Measured properties

Researchers measured CdIn2Se4 (α, indirect, photoconductivity, 83 K) and found that its band gap is 1.61 eV.
When KEuGeS4 (monoclinic) is measured, the band gap is 1.71 eV.
When InSb (at liquid helium temperature, two-photon magnetoabsorption) is measured, the band gap is 0.24 eV.
When Hg5In2Te8 (zincblende with superlattice, 298 K) is measured, the band gap is 0.7 eV.
When InAs (0 K) is measured, the band gap is 0.42 eV.
When Al2O3 (γ) is measured, the band gap is 7.3 eV.
When SiC (R3m, 15R) is measured, the band gap is 2.99 eV.
Researchers measured CuInS2 (I-42d, film, chalcopyrite, direct, p-type) and found that its band gap is 1.5 eV.
Researchers measured BN (hexagonal, quasi-direct) and found that its band gap is 5.96 eV.
When ZnS is measured, the band gap is 3.79 eV.
Researchers measured SiO2 (amorphous, 298 K) and found that its band gap is 9.0 eV.
When HgI2 (film, polycrystalline) is measured, the band gap is 2.1 eV.
Researchers measured InSb (direct, low temperature) and found that its band gap is 0.24 eV.
Researchers measured GaAs (0 K value in Varshni temperature formula, 0 K) and found that its band gap is 1.52 eV.
When Hg5In2Te8 (sphalerite superlattice, 298 K) is measured, the band gap is 0.7 eV.
When LiI is measured, the band gap is 5.9 eV.
When GaN (wurtzite, direct, 300 K) is measured, the band gap is 3.4 eV.
When CdS (approximate) is measured, the band gap is 2.38 eV.
Researchers measured CuCl (direct) and found that its band gap is 3.5 eV.
When InP (direct, 300 K) is measured, the band gap is 1.3 eV.
Researchers measured KI (Fm-3m, B1 (NaCl-type)) and found that its band gap is 6.2 eV.
When Bi2AlVO7 is measured, the band gap is 2.06 eV.
Researchers measured Na2MnGe2Se6 (tetragonal) and found that its band gap is 1.93 eV.
Researchers measured Ho2Sn3Se9 and found that its band gap is 1.1 eV.